Values from experiment

## Pr2Fe17 (6c site, quadrupole interaction eQVzz/2, for Fe, 85 K)
Lab-measured results
quadrupole splitting: 0.03 mm/s

## CaMg0.8Fe0.2Si2O6 (diopside, Fe2+, natural clinopyroxene, for Fe, 82 K)
Lab-measured results
quadrupole splitting: 2.6 mm/s

## FeN0.096 (austenite (fcc), Fe with 1 N neighbour; random-structure fit, for Fe)
Lab-measured results
quadrupole splitting: 0.29 mm/s

## FeOOH (akaganeite, for Fe, 4.2 K)
Lab-measured results
quadrupole splitting: 0.194 mm/s

## YBa2(Cu0.99Fe0.01)3O7 (orthorhombic, doublet A, Fe on Cu1 site; same for Fe fraction x = 0.001 to 0.01, for Fe, 293 K)
Lab-measured results
quadrupole splitting: 1.56 mm/s

## Ti0.72Fe2.28O4 (Fd-3m, spinel, Fe2+ doublet, paramagnetic state, for Fe, 423 K)
Lab-measured results
quadrupole splitting: 1.01 mm/s

## NdNiSn (orthorhombic, minority Sn substituting on the Ni site, for Sn, 298 K)
Lab-measured results
quadrupole splitting: 1.16 mm/s

## Zr11Fe89 (amorphous, average of distribution, meltspun, for Fe, 298 K)
Lab-measured results
quadrupole splitting: 0.36 mm/s

## Fe2O3 (powder, β, cubic, single doublet fitted to two sites, for Fe, 298 K)
Lab-measured results
quadrupole splitting: 0.74 mm/s

## Li2Sn5 (2d site, for Sn, 298 K)
Lab-measured results
quadrupole splitting: 0.78 mm/s

## Fe3(PO4)O3 (R3m, for Fe, 295 K)
Lab-measured results
quadrupole splitting: 1.13 mm/s

## CaLaBaCu2.79Fe0.21O7 (P4/mmm, doublet E, Fe clusters in Cu(1) sites, for Fe, 298 K)
Lab-measured results
quadrupole splitting: 0.57 mm/s